compound & method & melting point [°C] \\
\hline
Nd & experiment & 1019 \\
BeB12 (δ, hexagonal) & experiment & 2300 \\
K2UO4 & experiment & 1620 \\
Cu6Sn5 (P63/mmc, NiAs type) & experiment & 415 \\